formula, source, activation energy of diffusion [kJ/mol]
"Nb (low hydrogen concentration, for H, 273 to 773 K)", measured, 10
Si (for Au), measured, 196
"Pb (for Tl, 480 to 600 K)", measured, 104
"Ti (α, N concentration range varies with temperature, for N, 1173 to 1843 K)", measured, 177
"Fe0.8Pd0.2 (polycrystal, for Pd, 1373 to 1523 K)", measured, 285
"InAs (for Se, 900 to 1200 K)", measured, 212
"Fe (Fm-3m, γ, approximate value, for N)", measured, 144
"Fe (fcc, for Mn)", measured, 282
"Ta (for Al, 1750 to 2050 K)", measured, 306
NaCl (for Cl), measured, 200
"V (bcc, monovacancy term of two-exponential fit, for V)", measured, 283
"Zr (β, for Cr, 1187 to 1513 K)", measured, 142
"Fe0.936Si0.064 (for Fe, 1013 to 1373 K)", measured, 238
"Tl (alpha, for Au, along c, 380 to 490 K)", measured, 12
"Fe (Fm-3m, γ, for H)", measured, 43
"FeO (for Fe, 973 to 1273 K)", measured, 124